As measured, LiClO4 is found to have a heat of fusion of 5 kcal/mol.

As measured, HNO3 (solid) is found to have a heat of fusion of 2.503 kcal/mol.

As measured, SrCl2 is found to have a heat of fusion of 3.65 kcal/mol.

FeSi was studied experimentally, and its heat of fusion equals 16 kcal/mol.

As measured, MoOF4 is found to have a heat of fusion of 1.02 kcal/mol.

As measured, CaMgSi2O6 (diopside) is found to have a heat of fusion of 30.7 kcal/mol.

As measured, Tl2Te is found to have a heat of fusion of 5.6 kcal/mol.

As measured, IF5 is found to have a heat of fusion of 2.682 kcal/mol.

As measured, ReF7 is found to have a heat of fusion of 1.8 kcal/mol.

AlCl3 was studied experimentally, and its heat of fusion equals 8.45 kcal/mol.

Na2TiO3 (SOL-B) was studied experimentally, and its heat of fusion equals 16.8 kcal/mol.

NbCl5 was studied experimentally, and its heat of fusion equals 7.7 kcal/mol.

As measured, Ni is found to have a heat of fusion of 4.176 kcal/mol.

As measured, HgCl2 is found to have a heat of fusion of 4.15 kcal/mol.

Br2 (solid) was studied experimentally, and its heat of fusion equals 2.52 kcal/mol.

As measured, Pb2SiO4 is found to have a heat of fusion of 12.8 kcal/mol.